Laboratory data

La1.9Ca0.1CuO4 (orthorhombic Cmca) | experimental | unit cell a = 5.341 Å, b = 5.359 Å, c = 13.17 Å
Sr3Ca11Cu24O41 (chain-ladder composite, orthorhombic, ladder subsystem of composite crystal) | experimental | unit cell c = 3.91 Å
SnCl2(H2O)2 (II, 88 K) | experimental | unit cell a = 9.158 Å, b = 7.156 Å, c = 8.942 Å
LaMnO3 (orthorhombic perovskite) | experimental | unit cell a = 5.532 Å, b = 5.742 Å